Measured properties

## AgFe3(SO4)2(OH)6 (argentojarosite)
Experimental results
density: 3.66 g/cm³